Values from experiment

In the laboratory, Bi2Sr2CaCu2O8 (Bi2212, slightly overdoped) shows a superconducting temperature of 87 K.